Reported measurements

Task: give the experimental result for Fe0.942Si0.058 (polycrystal, pressed and sintered, slightly porous).
Answer: linear thermal expansion coefficient 12 10⁻⁶/K

Q: What linear thermal expansion coefficient has been measured for Zn (273 to 373 K)?
A: 29.8 10⁻⁶/K.

Task: give the experimental result for LaCo0.7Fe0.1Ni0.2O3 (in air, oxygen-deficient (O3-delta), 1073 to 1273 K).
Answer: linear thermal expansion coefficient 18.6 10⁻⁶/K

Q: What linear thermal expansion coefficient has been measured for Os (polycrystal, 273 to 373 K)?
A: 4.7 10⁻⁶/K.

Task: give the experimental result for Lu2O3 (ceramic, approximate).
Answer: linear thermal expansion coefficient 6.8 10⁻⁶/K

Q: What linear thermal expansion coefficient has been measured for Th (Fm-3m, fcc, 298 K)?
A: 11.4 10⁻⁶/K.

Task: give the experimental result for La0.8Sr0.2Fe0.8Co0.2O3 (ceramic, perovskite, in air, oxygen-deficient (3-delta), 373 to 1173 K).
Answer: linear thermal expansion coefficient 15.4 10⁻⁶/K

Task: give the experimental result for Tb (P63/mmc, α, hcp (A3, Mg type), mean over range, 298 to 1223 K).
Answer: linear thermal expansion coefficient 11.8 10⁻⁶/K